composition, source, band gap [eV]
PbCO3, measured, 4.4
Fe2O3 (α), measured, 1.9
"PbTe (Fm-3m, halite, 300 K)", measured, 0.29
InP (intrinsic), measured, 1.3
"SiC (P63mc, 4H, 300 K)", measured, 3.26
"In0.71Al0.29N (P63mc, film, wurtzite, corrected to zero carrier density (Burstein-Moss shift and renormalization), spectroscopic ellipsometry, 298 K)", measured, 1.46
"InSb (F-43m, zinc blende, conduction band minimum at Gamma, 300 K)", measured, 0.18
Bi2O3 (n-type electrode), measured, 2.8
"AlSb (0 K value from Varshni fit to temperature dependence, 0 K)", measured, 1.69
"P (Cmce, black phosphorus, orthorhombic, direct, approximate)", measured, 0.34
"Si (indirect, crystalline silicon)", measured, 1.12
"SiC (F-43m, 3C, indirect, 298 K)", measured, 2.23
"GaP (cubic, indirect, 293 K)", measured, 2.26
"ZnSnAs2 (F-43m, sphalerite, 298 K)", measured, 0.7
"Cs5BiP4Se12 (Pmc21, nearly direct, nanofibers)", measured, 1.85
ZnO (Zn-excess phosphor), measured, 3.4
"ZnS (direct, 298 K)", measured, 3.56
"GaN (P63mc, wurtzite, direct, 298 K)", measured, 3.42
GaSb (0 K), measured, 0.8
AgInTe2 (chalcopyrite), measured, 0.96
La4Ge3Se8S4 (rhombohedral), measured, 2.0
"TiO2 (rutile, direct)", measured, 3.02
"BeTe (F-43m, zinc blende, indirect, optical reflection, 300 K)", measured, 2.8
"ZrI2 (α (β-MoTe2 type), approximate, electrical)", measured, 0.1